Al2Si4N6O2 (β, calculated from lattice parameters) | experimental | density 3.112 g/cm³